formula & method & second-harmonic coefficient [pm/V] \\
\hline
Bi2ZnB2O7 (d32) & experiment & 3.1 \\
HgGa2S4 (at 1064 nm, d36, absolute value, measured relative to d11 of SiO2) & experiment & 24 \\
LiB3O5 (d33) & experiment & 0.049 \\
Ba2NaNb5O15 (d31) & experiment & -15 \\
LiTaO3 (at 1064 nm, trigonal, d31, congruent) & experiment & 1 \\
GaAs (at 1533 nm, d36, absolute value) & experiment & 119 \\
LiGaS2 (d31, for mid-infrared use) & experiment & 5.7 \\
ZnS (P63mc, at 852 nm, α, d15) & experiment & 8 \\